[experimental] ZnS (F-43m, at 589 nm, sphalerite, natural mineral): refractive index = 2.369
[experimental] (NH4)2Mg(SO4)2(H2O)6 (at 486 nm, least principal value): refractive index = 1.4774
[experimental] Na7(AsO4)2F(H2O)19 (at 589 nm, cubic): refractive index = 1.4693
[experimental] Cd3(Fe(CN)6)2: refractive index = 1.539
[experimental] Ag2S2O6(H2O)2 (at 486 nm, orthorhombic, greatest principal value): refractive index = 1.677
[experimental] PbS (Fm-3m, at 589 nm, galena, fresh cleavage face): refractive index = 4.3
[experimental] Ca10B2Si8O29(H2O)12 (at 589 nm, oyelite, greatest principal value): refractive index = 1.613
[experimental] AgBr (mean over 0.45-30 um transparency range): refractive index = 2.2
[experimental] MnS (at 589 nm, cubic): refractive index = 2.67
[experimental] MnSO4(H2O)5 (triclinic, white light, least principal value): refractive index = 1.495
[experimental] GaP (at 10600 nm): refractive index = 2.956
[experimental] MgCO3 (R-3c, at 589 nm, magnesite, in the basal plane): refractive index = 1.704
[experimental] Na2Ca(CO3)2 (at 589 nm, nyerereite, natural, K-bearing, least principal value): refractive index = 1.5112
[experimental] PbFCl (at 589 nm, matlockite, along c): refractive index = 2.006
[experimental] CaZn2(PO4)2(H2O)2 (at 589 nm, scholzite, least principal value): refractive index = 1.585
[experimental] Cu (film, at 10250 nm, evaporated): refractive index = 11
[experimental] FeSO4(H2O) (at 589 nm, szomolnokite, middle principal value): refractive index = 1.623
[experimental] Zn(OH)2 (at 589 nm, greatest principal value): refractive index = 1.5796
[experimental] (NPF2)4 (at 589 nm, least principal value, 293 K): refractive index = 1.379
[experimental] MgO (polycrystal, at 489 nm): refractive index = 1.7461
[experimental] SrTiO3 (at 1360 nm): refractive index = 2.292
[experimental] SiO2 (amorphous, at 248.2 nm, fused silica): refractive index = 1.508
[experimental] CaCO3 (Pnma, at 656 nm, aragonite, greatest principal value): refractive index = 1.682
[experimental] Pt(NH3)2Cl2 (isomer with NH3 trans to NH3, middle principal value): refractive index = 1.778